CdTl2Se4 is a semiconductor with a gap of 0.84 eV. BaZnSnSe4 is known to have a gap of approximately 1.88 eV.